Reported measurements

compound, source, unit cell
"NiTe2 (P-3m1, CdI2 type)", measured, a = 3.854 Å
"WC (P-6m2, Bh)", measured, "a = 2.91 Å, c = 2.84 Å"
"Bi (rhombohedral, hexagonal axes, 298 K)", measured, "a = 4.546 Å, c = 11.862 Å"
AgGaSe2, measured, c = 10.886 Å
"NaMg3Al6B3Si6O27(OH)4 (R3m, dravite (tourmaline), 298 K)", measured, "a = 15.93 Å, c = 7.18 Å"
"BaAl0.4Fe11.6O19 (ceramic, M-type hexaferrite, sintered with 3 wt% Bi2O3)", measured, "a = 5.883 Å, c = 23.162 Å"
"Ar (Fm-3m, fcc)", measured, a = 5.31 Å
"Cu9S5 (Fm-3m, digenite)", measured, a = 5.54 Å